Measured properties

Fe3Se4 (C2/m, powder, monoclinic, pseudo NiAs type, X-ray density from cell, 372 K) was studied experimentally, and its density equals 6.48 g/cm³.

Al2O3 (sapphire, whisker) was studied experimentally, and its density equals 3.9 g/cm³.

VO (298 K) was studied experimentally, and its density equals 5.55 g/cm³.

As measured, EuS is found to have a density of 5.71 g/cm³.

As measured, ZrSiO4 (I41/amd, zircon, 298 K) is found to have a density of 4.668 g/cm³.

Mg2SiO4 (Fd-3m, ringwoodite, anhydrous) was studied experimentally, and its density equals 3.563 g/cm³.

Pb (Fm-3m, fcc, 99.94% Pb, copper-bearing, 293 K) was studied experimentally, and its density equals 11.34 g/cm³.

As measured, KVO3 (orthorhombic, calculated from measured cell) is found to have a density of 2.848 g/cm³.

ZnSiF6(H2O)6 (hexagonal) was studied experimentally, and its density equals 2.1 g/cm³.

As measured, BeB4 (tetragonal, 300 K) is found to have a density of 2.57 g/cm³.

As measured, Na (Im-3m, bcc, 5 K) is found to have a density of 1.013 g/cm³.

As measured, Ag3AuTe2 (petzite) is found to have a density of 9.1 g/cm³.